Experimental results

As measured, Si (298 K) is found to have a heat capacity of 20 J/(mol K). As measured, NH4Cl (Pm-3m, CsCl type, 298 K) is found to have a heat capacity of 87 J/(mol K). Cd (hcp, 293 K) was studied experimentally, and its heat capacity equals 26 J/(mol K). As measured, CaCl2(H2O)4 (298 K) is found to have a heat capacity of 256 J/(mol K). As measured, Sb2O3 (Pccn, valentinite, 298 K) is found to have a heat capacity of 101 J/(mol K). Al2O3 (R-3c, sapphire, tabulated as constant-volume specific heat, 300 K) was studied experimentally, and its heat capacity equals 80 J/(mol K). Na (298 K) was studied experimentally, and its heat capacity equals 28 J/(mol K). Ca was studied experimentally, and its heat capacity equals 26 J/(mol K). As measured, P (α-white, 298 K) is found to have a heat capacity of 24 J/(mol K). As measured, Mn2SiO4 (Pnma, tephroite, 298.15 K) is found to have a heat capacity of 130 J/(mol K). As measured, MoBe12 (303.15 K) is found to have a heat capacity of 222 J/(mol K). ZnS (P63mc, wurtzite, 298 K) was studied experimentally, and its heat capacity equals 46 J/(mol K). B4C (ceramic) was studied experimentally, and its heat capacity equals 51 J/(mol K). As measured, Au (273 K) is found to have a heat capacity of 25 J/(mol K). As measured, CaC2 (298.15 K) is found to have a heat capacity of 63 J/(mol K). Nb (293 K) was studied experimentally, and its heat capacity equals 25 J/(mol K). As measured, TiO2 (rutile, 273 K) is found to have a heat capacity of 56 J/(mol K). As measured, Al2O3 (γ, 298 K) is found to have a heat capacity of 83 J/(mol K). As measured, Mg (mean value, about room temperature to 100 C) is found to have a heat capacity of 25 J/(mol K). As measured, Zn (293 K) is found to have a heat capacity of 25 J/(mol K). C (graphite, pyrolytic graphite, 300 K) was studied experimentally, and its heat capacity equals 8.5 J/(mol K). As measured, ZrO2 (mean over 0-100 C, 273 to 373 K) is found to have a heat capacity of 56 J/(mol K). As measured, LiAlSi4O10 (petalite, 298 K) is found to have a heat capacity of 245 J/(mol K). La (P63/mmc, dhcp, 298 K) was studied experimentally, and its heat capacity equals 27 J/(mol K). KAlSi2O6 (leucite, 298 K) was studied experimentally, and its heat capacity equals 164 J/(mol K). Dy was studied experimentally, and its heat capacity equals 27 J/(mol K). As measured, Si3N4 (298 K) is found to have a heat capacity of 100 J/(mol K). As measured, NaNO3 (α, 298 K) is found to have a heat capacity of 93 J/(mol K). InSb was studied experimentally, and its heat capacity equals 48 J/(mol K). As measured, Sn (293 K) is found to have a heat capacity of 25 J/(mol K). As measured, SiC is found to have a heat capacity of 26 J/(mol K). MoCl5 (α, 298.15 K) was studied experimentally, and its heat capacity equals 156 J/(mol K).